Experimental results

Al12Fe6Si5 (τ2, monoclinic) | measured | monoclinic angle β 132 °
CrTiF5 (monoclinic) | measured | monoclinic angle β 125 °
Sr(NO3)2(H2O)4 (monoclinic) | measured | monoclinic angle β 123 °
Ca2Fe5Si8O22(OH)2 (ferrotremolite, 298 K) | measured | monoclinic angle β 104 °
TaSe3 (monoclinic) | measured | monoclinic angle β 106 °
NaN2H3BH3 (298 K) | measured | monoclinic angle β 94 °
KSmP4O12 (α) | measured | monoclinic angle β 92 °
LiH3(SeO3)2 (298 K) | measured | monoclinic angle β 105 °
Li8Al2Sb2O12 (monoclinic) | measured | monoclinic angle β 109 °
CuCl2 (distorted CdI2 type, monoclinic) | measured | monoclinic angle β 122 °
Tb3Fe26Cr3 (Nd3(Fe,Ti)29 type) | measured | monoclinic angle β 97 °
Pb2Pd(SeO3)2Cl2 (monoclinic) | measured | monoclinic angle β 125 °
BaNa2(NHSO3)2 | measured | monoclinic angle β 102 °
BaZn(SeO3)2 (monoclinic) | measured | monoclinic angle β 97 °
Pb2SeO5 (monoclinic) | measured | monoclinic angle β 116 °
RbMnF4(H2O) (298 K) | measured | monoclinic angle β 106 °